Measured properties

According to lab measurements, GaP (cubic, 600 K) has a linear thermal expansion coefficient of 5.8 10⁻⁶/K.

In the laboratory, CaO (298 to 1273 K) shows a linear thermal expansion coefficient of 13.12 10⁻⁶/K.

In the laboratory, BaYCo1.6Fe0.4O6 (oxygen-deficient (O6-δ), average including chemical expansion, 303 to 1173 K) shows a linear thermal expansion coefficient of 18 10⁻⁶/K.

According to lab measurements, Bi (at STP) has a linear thermal expansion coefficient of 13 10⁻⁶/K.

In the laboratory, LiNbO3 (in the basal plane) shows a linear thermal expansion coefficient of 16.7 10⁻⁶/K.

In the laboratory, Pa (tetragonal, 298 K) shows a linear thermal expansion coefficient of 11.2 10⁻⁶/K.

According to lab measurements, Bi (273 to 373 K) has a linear thermal expansion coefficient of 13 10⁻⁶/K.

According to lab measurements, AlPO4 (quartz type, 873 to 1573 K) has a linear thermal expansion coefficient of -7.57 10⁻⁶/K.

In the laboratory, Zn (P63/mmc, hcp, along c, 300 K) shows a linear thermal expansion coefficient of 63.5 10⁻⁶/K.

According to lab measurements, CaCO3 (calcite, in the basal plane, 273 K) has a linear thermal expansion coefficient of -5.7 10⁻⁶/K.

According to lab measurements, WO3 (293 to 573 K) has a linear thermal expansion coefficient of 13.5 10⁻⁶/K.

According to lab measurements, InSb (200 K) has a linear thermal expansion coefficient of 4.67 10⁻⁶/K.

According to lab measurements, Cs2CuBr4 (powder, along c, 275 K) has a linear thermal expansion coefficient of 49.9 10⁻⁶/K.

In the laboratory, Cu (linear coefficient at 0 C, 273 K) shows a linear thermal expansion coefficient of 15.5 10⁻⁶/K.

According to lab measurements, SiO2 (low quartz (α), 273 to 373 K) has a linear thermal expansion coefficient of 12.3 10⁻⁶/K.

According to lab measurements, Tb (673 K) has a linear thermal expansion coefficient of 12.1 10⁻⁶/K.